Experimental results

According to lab measurements, KI (Fm-3m, rock salt, Hill average of single-crystal constants, 298 K) has a Poisson's ratio of 0.288. According to lab measurements, CdS (polycrystal, hexagonal, polycrystal average from single-crystal data, 293 K) has a Poisson's ratio of 0.38. In the laboratory, TiB2 (ceramic, hot-pressed) shows a Poisson's ratio of 0.11. In the laboratory, W (polycrystal, bcc, cast, 273 K) shows a Poisson's ratio of 0.264. In the laboratory, Co (β (HCP)) shows a Poisson's ratio of 0.32. According to lab measurements, NaCl0.215Br0.785 (Fm-3m, rock salt, Hill average from single-crystal elastic constants, 300 K) has a Poisson's ratio of 0.267. According to lab measurements, Zn (polycrystal, hcp) has a Poisson's ratio of 0.257. According to lab measurements, RbI (polycrystal, 298 K) has a Poisson's ratio of 0.31.